- PbTiS3 (monoclinic): monoclinic angle β (experimental) 98.4 °
- Ca3SiO5 (M Ia (monoclinic), stabilised with 0.9% Al2O3, 0.5% Fe2O3, 0.2% MgO; orthohexagonal pseudo-cell): monoclinic angle β (experimental) 89.91 °
- CaMgSi2O6 (diopside): monoclinic angle β (experimental) 105.9 °
- Mg5(Si4O10)2(OH)2(H2O)8 (palygorskite (attapulgite)): monoclinic angle β (experimental) 74.8 °